Experimental results

NiO1.092 (bunsenite, cubic NaCl type, 52.2 at.% O, prepared at 600 C) was studied experimentally, and its unit cell equals a = 4.183 Å.

CuFe2O4 (Fd-3m, cubic spinel) was studied experimentally, and its unit cell equals a = 8.37 Å.

Na2Fe3(PO4)3 (alluaudite type) was studied experimentally, and its unit cell equals a = 11.998 Å, b = 12.328 Å, c = 6.5 Å.

As measured, Sm0.36Ca0.554Sr0.086MnO3 (polycrystal, orthorhombic) is found to have a unit cell of a = 5.355 Å, b = 5.372 Å, c = 7.569 Å.

InTlSiS4 (orthorhombic) was studied experimentally, and its unit cell equals a = 11.74 Å, b = 17.038 Å, c = 7.285 Å.

As measured, Ti3Ga (P63/mmc, α2, D0_19) is found to have a unit cell of a = 5.75 Å, c = 4.636 Å.

As measured, Ti4O7 (α, triclinic, nonconventional body-centred cell) is found to have a unit cell of a = 5.626 Å, b = 7.202 Å, c = 20.26 Å.

As measured, Ti2SC (P63/mmc, powder, 298 K) is found to have a unit cell of a = 3.208 Å, c = 11.21 Å.

As measured, ScH2 (cubic) is found to have a unit cell of a = 4.783 Å.

As measured, Al7N5O3 (21R) is found to have a unit cell of a = 3.05 Å.

As measured, MnSO4(H2O) (kieserite type) is found to have a unit cell of b = 7.612 Å.

Mg0.98Fe0.98Mn0.02Ca0.02SiO4 (olivine) was studied experimentally, and its unit cell equals a = 4.785 Å, b = 10.325 Å, c = 6.038 Å.

LuMo6Se8 (R-3, rhombohedral, hexagonal axes) was studied experimentally, and its unit cell equals a = 9.44 Å, c = 11.62 Å.

As measured, Li2AuSb (fcc, 16 atoms per cell) is found to have a unit cell of a = 6.442 Å.

Co3Se4 (Cr3S4 type, body-centred I2/m cell) was studied experimentally, and its unit cell equals a = 6.14 Å, b = 3.57 Å, c = 10.43 Å.

Cd (cph) was studied experimentally, and its unit cell equals a = 2.98 Å.

As measured, Al0.546Ni0.453Nb0.001 (Pm-3m, polycrystal, B2) is found to have a unit cell of a = 2.883 Å.

As measured, Fe3O4 (Fd-3m, magnetite) is found to have a unit cell of a = 8.391 Å.

As measured, Ag3AsS3 (xanthoconite, C2/c setting) is found to have a unit cell of a = 12.06 Å, b = 6.26 Å, c = 17.08 Å.

(NH4)3ZrF7 (Fm-3m) was studied experimentally, and its unit cell equals a = 9.365 Å.

As measured, TiNbAlC is found to have a unit cell of a = 3.08 Å.

As measured, NiP3 (NiP3 type, annealed at 400 C) is found to have a unit cell of a = 7.822 Å.

Li (P63/mmc, α, hcp, below -193 C) was studied experimentally, and its unit cell equals a = 3.111 Å.

As measured, FeS (P63/mmc, powder, NiAs type, ball-milled, about 9 nm grains) is found to have a unit cell of c = 5.76 Å.

HgTe (F-43m, sphalerite) was studied experimentally, and its unit cell equals a = 6.44 Å.

Nd5Co2B6H7 (R-3m, 298 K) was studied experimentally, and its unit cell equals a = 5.407 Å, c = 27.71 Å.

Pd2MnSb (Fm-3m, L21, 298 K) was studied experimentally, and its unit cell equals a = 6.419 Å.

SN (polymeric (SN)x) was studied experimentally, and its unit cell equals a = 4.11 Å, b = 4.43 Å, c = 7.63 Å.

TeI4 (I41/amd, tetragonal) was studied experimentally, and its unit cell equals a = 16.12 Å, c = 11.2 Å.

K2NbO3F (I4/mmm, K2NiF4 type) was studied experimentally, and its unit cell equals a = 3.96 Å, c = 13.67 Å.

PrN (cubic) was studied experimentally, and its unit cell equals a = 5.164 Å.

Zr (Im-3m, β, bcc, 1252 K) was studied experimentally, and its unit cell equals a = 3.616 Å.